Values from experiment

## CuWO4 (P-1, distorted wolframite, shortest of six, for W-O)
Experimental results
bond length: 1.8 Å

## GaAs (four-coordinate structure, for Ga-As)
Experimental results
bond length: 2.5 Å

## USb (Fm-3m, NaCl type (B1), for U-Sb)
Experimental results
bond length: 3.1 Å

## Bi2O3 (α (bismite), shortest of several Bi-O distances, for Bi-O)
Experimental results
bond length: 2.1 Å

## Ga2O3 (C2/m, β, mean of Ga(2)-O(3) bonds, octahedral Ga, for Ga-O)
Experimental results
bond length: 2.1 Å

## FeS2 (Pnnm, marcasite, longer of two Fe-S distances, for Fe-S)
Experimental results
bond length: 2.2 Å

## Ca2Fe2O5 (Pnma, shortest, for Ca-O)
Experimental results
bond length: 2.3 Å

## KN3 (I4/mcm, within azide group, for N-N)
Experimental results
bond length: 1.2 Å

## CaAl4Si2O10(OH)2 (margarite, mean over the six bonds of site M3, for Al-O)
Experimental results
bond length: 1.9 Å

## Lu5Pd4Ge8 (P21/m, shortest, Lu1-Ge6, for Lu-Ge)
Experimental results
bond length: 2.9 Å

## K2GeF6 (Mn4+-doped, sample prepared at 52 C, for Ge-F)
Experimental results
bond length: 1.8 Å

## V3O5 (mean in octahedron 1 (V1-V2), for V-O)
Experimental results
bond length: 2 Å

## KF (for K-F)
Experimental results
bond length: 2.7 Å

## Nb6F15 (cubic, within Nb6 octahedron, for Nb-Nb)
Experimental results
bond length: 2.8 Å

## KMnCl3(H2O)2 (P-1, triclinic, Cl3 site, for Mn-Cl)
Experimental results
bond length: 2.5 Å

## Sr10(PO4)5.5(BO4)0.5(BO2) (apatite-related, within linear metaborate group, for B-O)
Experimental results
bond length: 1.3 Å

## NiS (R3m, millerite, to base of NiS5 square pyramid, for Ni-S)
Experimental results
bond length: 2.4 Å

## CsCoF3 (mean, 12-coordinated Cs site II, for Cs-F)
Experimental results
bond length: 3.2 Å

## RbBr (Fm-3m, NaCl type (B1), for Rb-Br)
Experimental results
bond length: 3.4 Å

## CsI (8-coordinated, for Cs-I)
Experimental results
bond length: 4 Å

## Mg(OH)2 (P-3m1, CdI2 type, for Mg-O)
Experimental results
bond length: 2.1 Å

## Sr0.4K0.6BiO3 (shortest bond, 2 of 6, for Bi-O)
Experimental results
bond length: 2.1 Å

## HCl(H2O) (solid, for O-H)
Experimental results
bond length: 0.96 Å

## CaMgSi2O6 (C2/c, diopside, Si-O(3) bond, shorter, for Si-O)
Experimental results
bond length: 1.7 Å